Experimental results

Experiments find that Ni3Sn2 (P63/mmc, B8_2, for Sn, in the basal plane) has a diffusion prefactor D0 of 9.9 cm²/s.
Experiments find that Fe (α, for H, 473 to 1053 K) has a diffusion prefactor D0 of 0.0014 cm²/s.
Experiments find that Ni (for C, 423 to 1273 K) has a diffusion prefactor D0 of 0.05 cm²/s.
Experiment gives Mg (for Mg, 740 to 908 K) a diffusion prefactor D0 of 1.5 cm²/s.
Experiment gives Si (for Si, 1473 to 1673 K) a diffusion prefactor D0 of 1800 cm²/s.
Experiments find that KAl3Si3O10(OH)2 (muscovite, cylindrical diffusion geometry, for Ar) has a diffusion prefactor D0 of 0.00039 cm²/s.
Experiments find that Ni (for H, 500 to 1000 K) has a diffusion prefactor D0 of 0.00703 cm²/s.
Experiments find that CdS (self-diffusion, Cd pressure 4 atm, only two temperatures, for S) has a diffusion prefactor D0 of 2.58e-06 cm²/s.
Experiment gives Ta (Im-3m, bcc, for N) a diffusion prefactor D0 of 0.0056 cm²/s.
Experiment gives Au (for Au, 1031 to 1333 K) a diffusion prefactor D0 of 0.084 cm²/s.
Experiment gives In (polycrystal, for Tl, 323 to 428 K) a diffusion prefactor D0 of 0.05 cm²/s.
Experiment gives Ni (for H) a diffusion prefactor D0 of 0.002 cm²/s.
Experiment gives NaCl (for Cl, 770 to 1020 K) a diffusion prefactor D0 of 60.7 cm²/s.
Experiment gives Pb (for Pb, 473 to 596 K) a diffusion prefactor D0 of 0.995 cm²/s.
Experiment gives W (bcc, self-diffusion, for W) a diffusion prefactor D0 of 1.9 cm²/s.
Experiments find that Pd (low hydrogen concentration, for H, 223 to 873 K) has a diffusion prefactor D0 of 0.0029 cm²/s.
Experiments find that Fe (α, for N) has a diffusion prefactor D0 of 0.005 cm²/s.
Experiments find that Nb (for N) has a diffusion prefactor D0 of 0.063 cm²/s.
Experiment gives Fe0.9379C0.0621 (polycrystal, for Fe, 1273 to 1573 K) a diffusion prefactor D0 of 0.05 cm²/s.
Experiments find that CdS (P63mc, wurtzite, in excess Cd vapour, excluding small fast-diffusing component, for Cd, 875 to 1528 K) has a diffusion prefactor D0 of 1.2 cm²/s.
Experiment gives Fe (Fm-3m, γ (fcc), for H) a diffusion prefactor D0 of 0.011 cm²/s.
Experiments find that Si (intrinsic diffusion, average of several experimental sources, for P) has a diffusion prefactor D0 of 3.19 cm²/s.
Experiments find that NaCl (high impurity concentration limit, for Mn, 623 to 973 K) has a diffusion prefactor D0 of 0.00348 cm²/s.
Experiment gives Si (Fd-3m, diamond, for Si, 1498 to 1673 K) a diffusion prefactor D0 of 1800 cm²/s.